[lab-measured] Si3N4 (P63/m, β, single grain within a sintered ceramic, along a): thermal conductivity = 69 W/(m K)
[lab-measured] B4C (ceramic, 1773 K): thermal conductivity = 15 W/(m K)
[lab-measured] Au (Fm-3m, fcc): thermal conductivity = 289 W/(m K)
[lab-measured] Zr (polycrystal, Kroll-process metal, 99.6% Zr+Hf): thermal conductivity = 21 W/(m K)
[lab-measured] Fe (473 K): thermal conductivity = 64 W/(m K)
[lab-measured] BeO (ceramic, approximate value): thermal conductivity = 216 W/(m K)
[lab-measured] Si3N4 (ceramic, β, parallel to hot-pressing direction, HIPed 2400 °C, 3.5 wt% Y2O3 additive, 298 K): thermal conductivity = 80 W/(m K)
[lab-measured] Cu (473 K): thermal conductivity = 372 W/(m K)
[lab-measured] SnO2 (P42/mnm, rutile, 298 K): thermal conductivity = 51 W/(m K)
[lab-measured] Al2O3 (R-3c, ruby, lightly Cr-doped, along a): thermal conductivity = 33 W/(m K)
[lab-measured] MgO (smoothed by polynomial fit, 298 K): thermal conductivity = 49 W/(m K)
[lab-measured] Cu0.581Ni0.419 (composition converted from weight %, 173.15 K): thermal conductivity = 21 W/(m K)